The forbidden gap is 6.2 eV in KNiF3, against 3.15 eV in KYGeS4.